Q: What reflectance has been measured for Bi7Te3 (R-3m, at 640 nm, hedleyite, R2 of anisotropic polished section, natural mineral)?
A: 68 %.

Q: What reflectance has been measured for FeS2 (Pnnm, at 400 nm, marcasite, R1, lower of two polarisations, polished section)?
A: 41 %.

Q: What reflectance has been measured for Pd9Te4 (P21/c, at 700 nm, telluropalladinite, polished section)?
A: 60 %.

Task: give the experimental result for Pb5Sb4S11 (at 579 nm, boulangerite, monoclinic, polarised parallel to c (Rp), along c).
Answer: reflectance 36 %

Task: give the experimental result for AgCl (at 94000 nm, residual-ray band).
Answer: reflectance 49 %

Q: What reflectance has been measured for Cu (at 600 nm)?
A: 93 %.

Task: give the experimental result for Mo (film, at 10600 nm, laser-deposited film on Cu, relative to Au mirror).
Answer: reflectance 93 %

Q: What reflectance has been measured for FeS2 (Pnnm, at 580 nm, marcasite, R1, lower of two polarisations, polished section)?
A: 49 %.

Q: What reflectance has been measured for SnSb (at 460 nm, stistaite, polished section)?
A: 78 %.

Q: What reflectance has been measured for CuAl2 (I4/mcm, at 700 nm, khatyrkite, R1 of polarised pair R1-R2, natural crystal with minor Zn)?
A: 68 %.

Task: give the experimental result for TiO2 (P42/mnm, rutile).
Answer: reflectance 20 %

Q: What reflectance has been measured for Hf (at 1240 nm, in the basal plane)?
A: 60 %.